Values from experiment

Measurements on Ti (Im-3m, β (bcc), high-temperature range of non-Arrhenius data, single-process fit, for Co, 1673 to 1923 K) yield an activation energy of diffusion of 37.1 kcal/mol.
By experiment, one obtains for Zr (polycrystal, β, for Sn, 1273 to 1523 K) an activation energy of diffusion of 39 kcal/mol.
Measurements on Fe0.9896Mn0.0104 (polycrystal, for Fe, 1263 to 1573 K) yield an activation energy of diffusion of 63.4 kcal/mol.
Measurements on Mo (bcc, for Mo) yield an activation energy of diffusion of 104.5 kcal/mol.
By experiment, one obtains for Ti0.95Fe0.05 (for Nb, 1273 to 1523 K) an activation energy of diffusion of 34.9 kcal/mol.
Measurements on Ti (polycrystal, β, low-energy term of two-exponential fit, for Ni, 1203 to 1923 K) yield an activation energy of diffusion of 31.6 kcal/mol.
By experiment, one obtains for Fe (Fm-3m, γ (fcc), <20 wt% Mn, for Mn, 1223 to 1723 K) an activation energy of diffusion of 66 kcal/mol.
Measurements on C (graphite, for U, in the basal plane, 1673 to 2473 K) yield an activation energy of diffusion of 115 kcal/mol.
Measurements on Ag0.55Mg0.45 (Pm-3m, B2, for Ag, 773 to 973 K) yield an activation energy of diffusion of 40.1 kcal/mol.
By experiment, one obtains for V (for C) an activation energy of diffusion of 27.8 kcal/mol.
By experiment, one obtains for NiCr2O4 (spinel, for Ni) an activation energy of diffusion of 75 kcal/mol.
Measurements on Ni (1 at% Ti, for Ti) yield an activation energy of diffusion of 61.4 kcal/mol.